| compound | diffusion prefactor D0 [cm²/s], experimental |
|---|---|
| Fe (α, for C, 900 to 1100 K) | 2 |